Band gap
- C₆Li: 0 eV
- LiLuF₄: 11.0 eV